Measured properties

- K0.8Rh4Sb11Sn (Im-3, powder, filled skutterudite): unit cell (lab-measured) a = 9.27 Å
- PbCl(GaCl4) (powder): unit cell (lab-measured) a = 9.55 Å, b = 16.31 Å, c = 5.7 Å
- Nb2InC (MAX phase): unit cell (lab-measured) a = 3.17 Å
- CaP4O11 (monoclinic P21/c polymorph): unit cell (lab-measured) a = 8.86 Å, b = 12.72 Å, c = 12.15 Å
- InI (orthorhombic): unit cell (lab-measured) a = 4.73 Å, b = 12.76 Å, c = 4.91 Å
- Eu2SiO4 (high-temperature form, orthorhombic): unit cell (lab-measured) a = 5.66 Å, b = 7.14 Å, c = 9.77 Å
- MoC (γ, hexagonal): unit cell (lab-measured) c = 2.79 Å
- TaN (powder, cubic, combustion-synthesized powder): unit cell (lab-measured) a = 4.32 Å
- Mn2P2O7: unit cell (lab-measured) a = 6.63 Å, b = 8.58 Å, c = 4.55 Å
- Ba2DyAlO5 (monoclinic): unit cell (lab-measured) a = 7.23 Å, b = 7.4 Å, c = 6.04 Å
- InLaS3 (orthorhombic): unit cell (lab-measured) b = 21 Å
- TmBa2Cu3O6.10 (P4/mmm, tetragonal, 10 K): unit cell (lab-measured) a = 3.84 Å, c = 11.79 Å
- Nd1.1Fe4B4 (298 K): unit cell (lab-measured) a = 7.12 Å
- NpCl3 (hexagonal): unit cell (lab-measured) a = 7.42 Å, c = 4.28 Å
- Mo2N (powder, cubic γ): unit cell (lab-measured) a = 4.16 Å
- C21CrCl3 (stage 2 graphite intercalation compound, c-axis identity period (layer repeat)): unit cell (lab-measured) c = 12.8 Å